{"formula": "Te(OH)6(K3P3O9)(H2O)2", "source": "experimental", "monoclinic angle β [°]": 108.01}
{"formula": "Cs2U3F14 (monoclinic)", "source": "experimental", "monoclinic angle β [°]": 96.12}
{"formula": "NaKCu3O(SO4)3 (euchlorine)", "source": "experimental", "monoclinic angle β [°]": 113.7}
{"formula": "Ba2Li3(PO3)7 (P21/a setting)", "source": "experimental", "monoclinic angle β [°]": 104.48}
{"formula": "Ru0.5Os0.5AsS (arsenopyrite type, 298 K)", "source": "experimental", "monoclinic angle β [°]": 113.08}
{"formula": "Pb5Bi12Se23 (monoclinic)", "source": "experimental", "monoclinic angle β [°]": 107.49}
{"formula": "CsSr(N3)3", "source": "experimental", "monoclinic angle β [°]": 120.15}
{"formula": "GaLaNi (EuGeNi type, c-unique setting, angle is gamma)", "source": "experimental", "monoclinic angle β [°]": 106.35}